Experimental results

By experiment, one obtains for Ti (heat of vaporization to atoms) a cohesive energy of 112 kcal/mol.

Measurements on Sn (cubic) yield a cohesive energy of 72 kcal/mol.

Measurements on Y (P63/mmc, A3, heat of sublimation at 298 K, 298 K) yield a cohesive energy of 101.5 kcal/mol.

Measurements on Re (enthalpy of atomization at 300 K, 300 K) yield a cohesive energy of 186 kcal/mol.

By experiment, one obtains for Rb (sublimation energy of the metal) a cohesive energy of 20.5 kcal/mol.

By experiment, one obtains for Ag (heat of atomization) a cohesive energy of 68.1 kcal/mol.

By experiment, one obtains for Cs (Im-3m, bcc, heat of atomization at 0 K, 0 K) a cohesive energy of 18.67 kcal/mol.

Measurements on Tl (enthalpy of formation of gaseous atoms, 298 K) yield a cohesive energy of 43.6 kcal/mol.

Measurements on Ti yield a cohesive energy of 111.8 kcal/mol.

Measurements on Ge (diamond, sublimation enthalpy to monatomic gas, 298.15 K) yield a cohesive energy of 89.5 kcal/mol.

Measurements on V (Im-3m, A2, heat of sublimation at 298 K, 298 K) yield a cohesive energy of 122.9 kcal/mol.

Measurements on Te (enthalpy of formation of gaseous atoms, 298 K) yield a cohesive energy of 45.5 kcal/mol.